Experimental results

Task: give the experimental result for Ge (amorphous, film, sputtered at 625 K substrate temperature, for Ge-Ge).
Answer: bond length 2.5 Å

Q: What bond length has been measured for AlN (for Al-N)?
A: 1.9 Å.

Q: What bond length has been measured for In (I4/mmm, A6, for In-In, 298 K)?
A: 3.3 Å.

Task: give the experimental result for CaGeO3 (garnet, average, 6-coordinated Ca, for Ca-O).
Answer: bond length 2.3 Å

Task: give the experimental result for Rb5I(I3)(BiI6)(H2O)2 (R-3m, within triiodide ion, for I-I).
Answer: bond length 2.9 Å

Task: give the experimental result for Pb0.92Mo6S8 (R-3, rhombohedral, shortest distance from M atom in site 1, for Pb-S).
Answer: bond length 2.8 Å

Task: give the experimental result for Cs2S6 (4th bond along S6 chain, for S-S).
Answer: bond length 2.1 Å

Q: What bond length has been measured for La (P63/mmc, hcp, for La-La)?
A: 3.7 Å.

Q: What bond length has been measured for NaCl (for Na-Cl, 0 K)?
A: 2.8 Å.

Task: give the experimental result for SnSb (Fm-3m, NaCl type, for Sn-Sb).
Answer: bond length 3.1 Å

Task: give the experimental result for La (Fm-3m, β, fcc, for La-La, 773 K).
Answer: bond length 3.8 Å

Task: give the experimental result for Ba (Im-3m, bcc, for Ba-Ba, 298 K).
Answer: bond length 4.3 Å

Q: What bond length has been measured for Pt (for Pt-Pt)?
A: 2.8 Å.

Task: give the experimental result for Ba (for Ba-Ba, 298 K).
Answer: bond length 4.3 Å

Q: What bond length has been measured for CdS (P63mc, wurtzite, for Cd-S)?
A: 2.5 Å.

Q: What bond length has been measured for K2NbOF5 (P4/nmm, tetragonal, for Nb-O)?
A: 1.7 Å.

Task: give the experimental result for KAuF6 (for Au-F).
Answer: bond length 1.9 Å

Task: give the experimental result for Pt (for Pt-Pt).
Answer: bond length 2.8 Å

Task: give the experimental result for ErBa2Cu3O6.99 (Pmmm, orthorhombic, Cu(1)-O(4), along chain, O site partially occupied, for Cu-O).
Answer: bond length 1.9 Å

Q: What bond length has been measured for Sm (R-3m, α, α-Sm type, for Sm-Sm)?
A: 3.6 Å.

Q: What bond length has been measured for NH4Cl (Fm-3m, NaCl type, ammonium centre to Cl, 6-coordination, phase above 184 C, for NH4-Cl)?
A: 3.3 Å.

Q: What bond length has been measured for K2Mg2(SO4)3 (langbeinite, mean of 9 K-O, K(II) site, for K-O)?
A: 3 Å.

Q: What bond length has been measured for CeSI (Pbca, α, orthorhombic, for Ce-S)?
A: 2.8 Å.

Task: give the experimental result for Bi (amorphous, film, first peak of radial distribution function, for Bi-Bi, 4.2 K).
Answer: bond length 3.3 Å

Task: give the experimental result for NiP3 (Im-3, skutterudite, for Ni-P).
Answer: bond length 2.3 Å

Task: give the experimental result for Ni81B19 (amorphous, mean distance from partial pair distribution, for B-Ni).
Answer: bond length 2.1 Å

Task: give the experimental result for Na(NH4)2Ir(NO2)6 (cubic, for Ir-N).
Answer: bond length 2.1 Å

Q: What bond length has been measured for CaWO4 (I41/a, scheelite, for W-O)?
A: 1.8 Å.

Task: give the experimental result for Th3Pd5 (P-62m, Th3Pd5 type, for Th-Pd).
Answer: bond length 2.9 Å

Task: give the experimental result for Ba1.14Mo8O16 (Mo1-Mo2', distorted cluster, for Mo-Mo).
Answer: bond length 2.5 Å

Q: What bond length has been measured for Na2Cr2O7(H2O)2 (mean Cr-O distance, for Cr-O)?
A: 1.7 Å.

Task: give the experimental result for V8O15 (P-1, Magnéli phase, triclinic, V1-V3 sites, in chain, metallic phase, for V-V, 298 K).
Answer: bond length 3 Å